Experimental results

Task: give the experimental result for CdCr2Se4 (spinel, 295 K).
Answer: electronic permittivity 11

Q: What electronic permittivity has been measured for SnS (orthorhombic, along a)?
A: 14.

Task: give the experimental result for KF (Fm-3m, rock-salt).
Answer: electronic permittivity 1.8

Q: What electronic permittivity has been measured for Al2O3 (square of refractive index)?
A: 3.1.

Q: What electronic permittivity has been measured for Pb0.61Sn0.39Te (6 K)?
A: 60.

Q: What electronic permittivity has been measured for HfSSe (P-3m1, CdI2 type, in the basal plane, 298 K)?
A: 9.8.

Q: What electronic permittivity has been measured for GaS (P63/mmc, hexagonal, along c)?
A: 5.3.

Task: give the experimental result for Al2O3 (corundum, at optical frequencies, natural mineral, along c).
Answer: electronic permittivity 3.1